Measured properties

Task: give the experimental result for CaF2 (Eu-doped).
Answer: refractive index 1.443

Task: give the experimental result for Mg2P2O7 (at 589 nm, monoclinic, least principal value).
Answer: refractive index 1.602

Task: give the experimental result for ZnGeP2 (in the basal plane).
Answer: refractive index 3.11

Task: give the experimental result for GaNH4(SO4)2(H2O)12 (at 589.6 nm, cubic).
Answer: refractive index 1.468

Task: give the experimental result for Sr1.51Ba0.26Ca0.19Na0.09K0.04Al4.12Fe0.02Si11.89O32(H2O)10.07 (P21/m, at 589 nm, brewsterite, middle principal value).
Answer: refractive index 1.51

Q: What refractive index has been measured for KHSi2O5?
A: 1.48.

Task: give the experimental result for ZnS (film, at 633 nm, electron-beam evaporated).
Answer: refractive index 2.342

Task: give the experimental result for Al2O3 (R-3c, at 589 nm, corundum, mean of the principal indices).
Answer: refractive index 1.76